Laboratory data

## CoCl2 (ferromagnetic planes stacked antiferromagnetically, spins in the planes)
Measured results
magnetic order: antiferromagnetic

## UO2 (noncollinear 4-sublattice)
Measured results
magnetic order: antiferromagnetic